Reported measurements

Mn0.476Mg0.833Fe1.691O4 (Fd-3m, spinel, cation ratio from starting oxides, oxygen content nominal) by measurement -> unit cell a = 8.448 Å
Cs8(UO2)4(WO4)4(WO5)2 (monoclinic) by measurement -> unit cell a = 11.246 Å, b = 13.811 Å, c = 25.729 Å
ZrSi (FeB type) by measurement -> unit cell a = 6.995 Å, b = 3.786 Å, c = 5.296 Å
Bi2Sr2CaCu2O8 (not annealed) by measurement -> unit cell a = 5.413 Å, b = 5.411 Å, c = 30.91 Å
Pd3Pb2Se2 by measurement -> unit cell c = 14.601 Å
NbB (orthorhombic) by measurement -> unit cell c = 3.165 Å
Ni0.70Ti0.08Fe2.22O4 (Fd-3m, polycrystal, spinel, 298 K) by measurement -> unit cell a = 8.353 Å
WB (B_f (CrB type), high-temperature phase, above 1850 C) by measurement -> unit cell a = 3.19 Å, b = 8.4 Å, c = 3.07 Å
Na4Cd3Se5 (orthorhombic, 110 K) by measurement -> unit cell a = 14.026 Å, b = 4.244 Å, c = 20.105 Å
Sm2S3 (I-43d, cubic) by measurement -> unit cell a = 8.437 Å
SiC (6H) by measurement -> unit cell a = 3.086 Å, c = 15.117 Å
Ba7.98Ga15.56In0.35Sn30.09 (I-43m, 3e+19 carriers per cm³, type-VIII clathrate, n-type, 300 K) by measurement -> unit cell a = 11.611 Å
PbGa2S4 (orthorhombic) by measurement -> unit cell a = 12.381 Å, b = 11.718 Å, c = 17.9 Å
Na2ZrSi3O9(H2O)2 (P63/mmc, catapleite) by measurement -> unit cell a = 7.4 Å, c = 10.07 Å
TiO2 (P42/mnm, rutile) by measurement -> unit cell a = 4.592 Å, c = 2.959 Å
NaI (cubic) by measurement -> unit cell a = 6.433 Å